Laboratory data

## CuInS2 (I-42d, chalcopyrite, 298 K)
Lab-measured results
unit cell: a = 5.528 Å, c = 11.08 Å

## HgCl2 (HgCl2 type)
Lab-measured results
unit cell: a = 5.96 Å, b = 12.74 Å, c = 4.33 Å

## MgAl0.8Mn1.2O4 (powder, cubic spinel)
Lab-measured results
unit cell: a = 8.25 Å

## IrAsS (pyrite-type derivative, 298 K)
Lab-measured results
unit cell: a = 5.791 Å

## Ti3Ga (P63/mmc, D0_19 (Ni3Sn type))
Lab-measured results
unit cell: a = 5.76 Å

## NaIO4 (tetragonal)
Lab-measured results
unit cell: a = 5.331 Å, c = 11.954 Å

## HgAl2Se4 (defect chalcopyrite)
Lab-measured results
unit cell: a = 5.71 Å

## CeO2 (Fm-3m, powder, fluorite, after six TPR/OSC redox cycles)
Lab-measured results
unit cell: a = 5.411 Å

## BaPd(CN)4(H2O)4 (monoclinic cell)
Lab-measured results
unit cell: a = 11.98 Å, b = 13.83 Å, c = 6.73 Å

## Mn2VO4 (Fd-3m, cubic spinel, 298 K)
Lab-measured results
unit cell: a = 8.579 Å

## Sn0.25Te0.75 (Pm-3m, simple cubic, metastable phase)
Lab-measured results
unit cell: a = 3.15 Å

## HBO2 (monoclinic β, P21/a setting)
Lab-measured results
unit cell: a = 7.122 Å